Measured properties

Q: What melting point has been measured for BP?
A: 2530 °C.

Task: give the experimental result for TlZn2Cl5 (incongruent).
Answer: melting point 260 °C

Task: give the experimental result for Cs2SnI6 (Fm-3m, K2PtCl6 type, incongruent, partial decomposition to CsI and SnI4).
Answer: melting point 515 °C

Q: What melting point has been measured for Lu2SiO5 (Ce-doped)?
A: 2050 °C.